K (288 to 293 K) by measurement -> density 0.87 g/cm³
Sm4Ge3S12 (R3c, rhombohedral R3c) by measurement -> density 4.73 g/cm³
NbO2 (tetragonal, theoretical density) by measurement -> density 5.9 g/cm³
Be(NO3)2(H2O)3 (printed as specific gravity) by measurement -> density 1.56 g/cm³
UGa2 (P6/mmm, AlB2 type, X-ray density, 298 K) by measurement -> density 10.3 g/cm³
Pb3Sb8S15 (fuloppite) by measurement -> density 5.23 g/cm³
Ti1.87B50 (tetragonal, theoretical (X-ray) density) by measurement -> density 2.65 g/cm³
NH4Br (solid, 260 K) by measurement -> density 2.4431 g/cm³
PbAl3(AsO4)(SO4)(OH)6 (R-3m, hidalgoite, from X-ray cell) by measurement -> density 4.24 g/cm³
Mn3B2O6 (Pnnm, jimboite, calculated from X-ray cell) by measurement -> density 4.09 g/cm³
Pu3Ga (P4/mmm, α (low temperature), partially ordered SrPb3 type) by measurement -> density 14.42 g/cm³
Ni2SiO4 (spinel, 298 K) by measurement -> density 5.35 g/cm³
Be (specific gravity relative to water at 4 C) by measurement -> density 1.85 g/cm³
Np (γ, 873 K) by measurement -> density 18 g/cm³
CsIO3 (293 K) by measurement -> density 4.934 g/cm³
FeWO4 (P2/c, ferberite, natural mineral) by measurement -> density 7.51 g/cm³
Ca(PO3)2 (amorphous, melt-derived metaphosphate glass) by measurement -> density 2.61 g/cm³
ZrSiSe (tetragonal) by measurement -> density 5.98 g/cm³
Na3AlF6 (cryolite, monoclinic) by measurement -> density 2.98 g/cm³
SiO2 (amorphous, fused silica, synthetic silica glass AQ) by measurement -> density 2.2 g/cm³
As (amorphous, β, black, 293 K) by measurement -> density 4.7 g/cm³
CaAl4O7 (monoclinic, theoretical density) by measurement -> density 2.9 g/cm³
ZrN by measurement -> density 7.35 g/cm³
MnO (Fm-3m, rock salt, 298 K) by measurement -> density 5.365 g/cm³
Ag2S (argentite (II), cubic, 462 K) by measurement -> density 7.125 g/cm³
Zn2TiO4 (Fd-3m, spinel) by measurement -> density 5.295 g/cm³
Mg (polycrystal, sintered and extruded, 98.5% purity, 0.07% porosity) by measurement -> density 1.739 g/cm³
SiO2 (β-quartz, high-temperature form, from specific gravity) by measurement -> density 2.53 g/cm³
Fe2.9GeTe2 (hexagonal, calculated from lattice parameters, 298 K) by measurement -> density 7.15 g/cm³
ThTi2O6 (C2/m, β, brannerite, directly measured) by measurement -> density 6 g/cm³
Zr (P63/mmc, α, hcp, 298 K) by measurement -> density 6.4 g/cm³
Bi6Pb4S9Se4 (P2/m, weibullite) by measurement -> density 6.97 g/cm³